| composition | work function [eV], measured |
|---|---|
| In2O3 | 4.8 |
| Au (film) | 5.23 |
| Ga (pseudotetragonal) | 3.96 |
| Nb ((110) face) | 4.63 |
| Mo (Im-3m, (111) face, bcc) | 4.55 |
| Cu ((111) face, fcc) | 4.94 |
| Ta (thermionic, paired with emission constant A) | 4.19 |
| Si ((111) face, clean cleaved 2x1 surface, 298 K) | 4.87 |
| V1.97Cr0.03O3 ((10-12) face, ion-bombarded surface) | 4.4 |
| BaB6 (Richardson work function) | 3.45 |
| Ni ((100) face, fcc) | 4.89 |
| LaB6 ((111) face, clean, stoichiometric, 298 K) | 3.6 |